Values from experiment

## H2O (ice, isothermal, 273 K)
Lab-measured results
bulk modulus: 7.7 GPa